Another example is Ga0.51In0.49P, with a forbidden gap of about 1.9 eV. Another example is CuIn5Se8, with a forbidden gap of 1.32 eV.